Measured properties

Q: What cohesive energy has been measured for Sm (rhombohedral, sublimation enthalpy, 298 K)?
A: 220.8 kJ/mol.

Q: What cohesive energy has been measured for K (Im-3m, bcc)?
A: 89 kJ/mol.

Task: give the experimental result for Mn (standard atomisation enthalpy).
Answer: cohesive energy 281 kJ/mol

Task: give the experimental result for Pt (heat of sublimation at 0 K, 0 K).
Answer: cohesive energy 555 kJ/mol